As measured, Mo0.3W0.7S2 (A exciton transition energy, exciton binding not added, 300 K) is found to have a smallest direct gap of 1.9 eV.